TiO2 (axis average (2a+c)/3, 299 to 943 K) by measurement -> linear thermal expansion coefficient 8.93 10⁻⁶/K
Pb (chemical lead, commercial purity, 291 to 373 K) by measurement -> linear thermal expansion coefficient 29.3 10⁻⁶/K
SiC (1273 K) by measurement -> linear thermal expansion coefficient 5.8 10⁻⁶/K
U (P42/mnm, beta, tetragonal, along c, 935 to 1045 K) by measurement -> linear thermal expansion coefficient 5.6 10⁻⁶/K
AlAs (F-43m, zincblende) by measurement -> linear thermal expansion coefficient 4.28 10⁻⁶/K
SrTiO3 (cubic) by measurement -> linear thermal expansion coefficient 9.4 10⁻⁶/K
Cd (in the basal plane, 293 to 373 K) by measurement -> linear thermal expansion coefficient 21.4 10⁻⁶/K
Ba0.4Sr0.6Co0.8Fe0.2O3 (oxygen-deficient (O3-delta), may include chemical expansion, 298 to 1123 K) by measurement -> linear thermal expansion coefficient 19.1 10⁻⁶/K
Mg2Al4Si5O18 (ceramic, cordierite, mean) by measurement -> linear thermal expansion coefficient 2 10⁻⁶/K
SiO2 (amorphous, 4 K) by measurement -> linear thermal expansion coefficient -0.019 10⁻⁶/K
Zr (P63/mmc, hcp, 293 K) by measurement -> linear thermal expansion coefficient 5.76 10⁻⁶/K
C (diamond) by measurement -> linear thermal expansion coefficient 1.2 10⁻⁶/K